By experiment, one obtains for KIO3 (at 100 kHz, 293 K) a static permittivity of 10. By experiment, one obtains for Ba3Zr0.0645Zn0.816Ni0.1625Ta1.957O9 (ceramic, at microwave frequencies) a static permittivity of 29. By experiment, one obtains for BeO (bromellite, in the basal plane) a static permittivity of 6.82. Measurements on BaTi4O9 (ceramic, orthorhombic, microwave frequency) yield a static permittivity of 37. By experiment, one obtains for YFeO3 (real part, at submillimetre wavelengths (100-1000 GHz), near F-mode AFMR, along c, 300 K) a static permittivity of 25.4. Measurements on NaNbO3 yield a static permittivity of 600. By experiment, one obtains for Ba4NdTiNb3O15 (ceramic, at microwave frequencies) a static permittivity of 38.1. Measurements on SiO2 (amorphous, at 1 MHz, silica fiber) yield a static permittivity of 3.78. Measurements on InSb (ZnS structure, 4 K) yield a static permittivity of 17.9. By experiment, one obtains for Si3N4 (amorphous, film, 1 kHz to 1 MHz, 298 K) a static permittivity of 6.7. Measurements on Sr0.92Gd0.053Bi4Ti4O15 (ceramic, at 1 kHz, with 0.2 wt% Cr2O3 added) yield a static permittivity of 156. By experiment, one obtains for Y2O3 (film, at 10 kHz, solution-processed, annealed at 400 C, 298 K) a static permittivity of 20. Measurements on GaN yield a static permittivity of 11. Measurements on LiTaO3 (X-cut, 112° Y-propagation SAW substrate) yield a static permittivity of 42. By experiment, one obtains for BaTiO3 (film, polycrystalline rf-sputtered film) a static permittivity of 330. By experiment, one obtains for CaSnO3 (ceramic, at 1 MHz, capacitor ceramic with this main component, 293 K) a static permittivity of 16.